Values from experiment

## Sb2S3 (black, 298 K)
Measured results
formation enthalpy: -38 kcal/mol

## (NH4)3AsO4(H2O)3 (298 K)
Measured results
formation enthalpy: -517 kcal/mol

## PuF3 (hexagonal)
Measured results
formation enthalpy: -375 kcal/mol

## NpCl4 (298 K)
Measured results
formation enthalpy: -236 kcal/mol

## NaPb (298 K)
Measured results
formation enthalpy: -11 kcal/mol

## PtTe2 (P-3m1, 298 K)
Measured results
formation enthalpy: -14 kcal/mol

## CuI (298 K)
Measured results
formation enthalpy: -16 kcal/mol

## TmI3 (298 K)
Measured results
formation enthalpy: -138 kcal/mol

## CaCl2
Measured results
formation enthalpy: -190 kcal/mol

## TaC (298 K)
Measured results
formation enthalpy: -35 kcal/mol

## TiC (synthesized above 1900 C, 298 K)
Measured results
formation enthalpy: -46 kcal/mol

## KBr (NaCl type, 298 K)
Measured results
formation enthalpy: -94 kcal/mol

## CoS (precipitated solid, 298 K)
Measured results
formation enthalpy: -21 kcal/mol

## RuO4 (298 K)
Measured results
formation enthalpy: -52 kcal/mol

## PtS2 (298 K)
Measured results
formation enthalpy: -26 kcal/mol

## Sb2O5 (298 K)
Measured results
formation enthalpy: -230 kcal/mol